Values from experiment

formula & method & resistivity [μΩ cm] \\
\hline
Al (foil) & experiment & 2.9 \\
Al (at 0.90 of melting temperature) & experiment & 9.6 \\
Pb2Ru2O6.5 (pyrochlore, electrical conductivity, 300 K) & experiment & 215 \\
Mg (electrical conductivity) & experiment & 4.05 \\